Experimental results

Measurements on KF yield a valence band width of 3 eV. Measurements on KBr (full width at half maximum) yield a valence band width of 1.4 eV. Measurements on CdSiP2 (I-42d, chalcopyrite, 300 K) yield a valence band width of 13.4 eV. By experiment, one obtains for LiF (full width at half maximum) a valence band width of 3.7 eV. By experiment, one obtains for InSb (F-43m, zincblende, bottom edge of valence-band spectrum, uncorrected for broadening) a valence band width of 12 eV. By experiment, one obtains for ZnTe (Γ1 valence band bottom to valence band top) a valence band width of 13 eV. By experiment, one obtains for KBr a valence band width of 2.6 eV. Measurements on GaP (Gamma1 valence band bottom relative to valence band top) yield a valence band width of 13.2 eV.